Reported measurements

## Er (conical helix to complex oscillation transition)
Experimental results
Curie temperature: 20 K